composition	electron affinity (measured) [eV]
ZnO (P63mc, wurtzite, 298 K)	4.57
CdS (hexagonal)	4.5